YOs₃B₂ has no gap: it is a metal. Sb₂Os is a narrow-gap material whose gap is 0.2 eV. LaOs₂ has no gap: it is a metal. Consider OsP₄, which has a gap of 0.4 eV. OsTi is metallic, so its gap is 0 eV. AsOsZr is a metal ($E_g$ = 0 eV).